Reported measurements

By experiment, one obtains for Ag1.33Pb1.33Sb1.33Te4 (cubic) a unit cell of a = 6.217 Å.

Measurements on PbWO4 (I41/a, stolzite) yield a unit cell of a = 5.46 Å, c = 12.05 Å.

By experiment, one obtains for RbGaSi3O8 (high sanidine, 298 K) a unit cell of a = 8.917 Å, b = 13.102 Å, c = 7.249 Å.

Measurements on BrF2SbF6 (orthorhombic) yield a unit cell of a = 10.12 Å, b = 5.81 Å, c = 10.95 Å.